Measured properties

composition	superconducting temperature (experimental) [K]
Ta0.35Nb0.35Hf0.1Zr0.1Ti0.1 (polycrystal, bcc, bulk)	7.8
Nb3Au (bcc, disordered bcc solid solution)	1.24
MoC (Fm-3m, cubic NaCl type, splat-cooled, metastable)	14.3
YBa2Cu3O7 (film, midpoint, film on MgO)	88.1
Bi2Sr2CaCu2O8 (film, dc sputtered, controlled oxidation)	88
YBa2Cu2.8Co0.2O7 (polycrystal, onset; oxygen content not determined, nominal O7-d, annealed in O2)	57.1
TaC	10.2
NbTi	9
ScInAu2 (CsCl type)	3.02
Sn (film, evaporated layer 0.5-1.1 um thick)	3.88
Mo (film, 30 nm, quench-condensed on helium-cooled substrate)	8
GdBa2Cu3O7 (oxygen content approximate)	94
MoS2 (electron-doped by ionic-liquid gating)	9.4
YBa2Cu4O8	84.8
UCoGe (approximate)	0.5
(Nb0.95V0.05)3Au (Pm-3n, Cr3Si type)	8.4
YBa2Cu3O7 (film, c-axis CVD film on SrTiO3, offset of transition)	89
PdTe1.06	2.11
ErRh4B4 (re-entrant, upper transition; normal again below about 1 K)	8.7
BaFe1.8Co0.2As2 (122-type)	22
Ta (Im-3m, bcc)	4.4
K2Mo15S19 (rhombohedral In2Mo15Se19 type)	3.32
Nb (polycrystal, transition midpoint, EPT-76 scale)	9.2701
Al0.17Re0.83 (I-43m, A12 (α-Mn type))	3.35